Experimental results

As measured, ThO2 (Fm-3m, fluorite, reactor grade, for U, 1673 K) is found to have a diffusion coefficient of 2e-14 cm²/s.

As measured, Ge (for Cu, 1048 K) is found to have a diffusion coefficient of 4e-05 cm²/s.

Si (for P, 1373 K) was studied experimentally, and its diffusion coefficient equals 3e-13 cm²/s.

As measured, Co0.103Ni0.314Fe0.583 (ternary interdiffusion, main coefficient, Fe as solvent, for Co, 1588 K) is found to have a diffusion coefficient of 4e-10 cm²/s.

Mg (for Mg, 823 K) was studied experimentally, and its diffusion coefficient equals 3.6e-09 cm²/s.

Pu (chemical diffusion, 0.56 at.% Mg, for Mg, 748 K) was studied experimentally, and its diffusion coefficient equals 1.13e-10 cm²/s.

Nb0.90W0.10 (polycrystal, for W, 2680 K) was studied experimentally, and its diffusion coefficient equals 2.38e-09 cm²/s.

As measured, Ti0.9959Ni0.0041 (Im-3m, β, for Ti, 1184.15 K) is found to have a diffusion coefficient of 1.01e-09 cm²/s.

As measured, Ag0.966Cd0.034 (partial (intrinsic) coefficient in concentration gradient, for Cd, 1179.5 K) is found to have a diffusion coefficient of 1.15e-08 cm²/s.

As measured, Fe (austenite, 4 at% C, for C, 1401 K) is found to have a diffusion coefficient of 1.59e-06 cm²/s.

As measured, SiC (effective, slow branch, for Ga, 2573 K) is found to have a diffusion coefficient of 3e-12 cm²/s.

Si (approximate, for Os, 1553 K) was studied experimentally, and its diffusion coefficient equals 2e-06 cm²/s.